Laboratory data

In the laboratory, Zn (for Zn, along c, 573 to 673 K) shows a diffusion prefactor D0 of 0.1 cm²/s.
According to lab measurements, AlSb (from AlSb growth between Al and Sb layers, for Sb) has a diffusion prefactor D0 of 0.29 cm²/s.
In the laboratory, Fe (Fm-3m, γ, for C, 1123 to 1373 K) shows a diffusion prefactor D0 of 0.67 cm²/s.
According to lab measurements, Al (for Al, 573 to 873 K) has a diffusion prefactor D0 of 2.3 cm²/s.
According to lab measurements, Nb0.66Ti0.34 (for Nb, 1763 to 2233 K) has a diffusion prefactor D0 of 0.15 cm²/s.
In the laboratory, Al (for Si, 738 to 873 K) shows a diffusion prefactor D0 of 0.9 cm²/s.
In the laboratory, Pt (for O, 1708 to 1777 K) shows a diffusion prefactor D0 of 9.3 cm²/s.
According to lab measurements, Fe0.79Cr0.21 (for Fe, 1273 to 1473 K) has a diffusion prefactor D0 of 0.12 cm²/s.
According to lab measurements, Ti (polycrystal, β, first of two Arrhenius terms, for Ti, 1173 to 1813 K) has a diffusion prefactor D0 of 0.00036 cm²/s.
In the laboratory, Si (vacancy diffusion, for As) shows a diffusion prefactor D0 of 0.32 cm²/s.
In the laboratory, Fe0.9044Ni0.0956 (polycrystal, for Ni, 1193 to 1513 K) shows a diffusion prefactor D0 of 0.019 cm²/s.
According to lab measurements, Ni (for H, 220 to 631 K) has a diffusion prefactor D0 of 0.0048 cm²/s.
In the laboratory, Si (intrinsic, substitutional dopant, for In) shows a diffusion prefactor D0 of 0.79 cm²/s.
According to lab measurements, Ge (for Au) has a diffusion prefactor D0 of 18 cm²/s.
According to lab measurements, ZnSe (for Cd, 973 to 1223 K) has a diffusion prefactor D0 of 0.00064 cm²/s.
In the laboratory, Al (6.4 at% Mg, for Mg, 548 to 698 K) shows a diffusion prefactor D0 of 1.1 cm²/s.
In the laboratory, Cu (for Co, 640 to 848 K) shows a diffusion prefactor D0 of 0.43 cm²/s.
According to lab measurements, TiO2 (P42/mnm, rutile, for O, 1130 to 1300 K) has a diffusion prefactor D0 of 1.1 cm²/s.
According to lab measurements, SiO2 (amorphous, P2O5 vapor source, N2 ambient, high P concentration, for P) has a diffusion prefactor D0 of 5.73e-05 cm²/s.
According to lab measurements, Ti (polycrystal, β, low-activation-energy term of two-exponential fit, for Fe, 1193 to 1923 K) has a diffusion prefactor D0 of 0.008 cm²/s.
In the laboratory, Ni (polycrystal, for Ce, 973 to 1370 K) shows a diffusion prefactor D0 of 0.66 cm²/s.
According to lab measurements, Au (vacancy-assisted, for Au, 1073 K) has a diffusion prefactor D0 of 0.1 cm²/s.
In the laboratory, Ni (below Curie temperature, small H concentration, for H) shows a diffusion prefactor D0 of 0.0048 cm²/s.
In the laboratory, Zr (Im-3m, polycrystal, β, higher-energy term of two listed, for Ce, 1153 to 1873 K) shows a diffusion prefactor D0 of 42 cm²/s.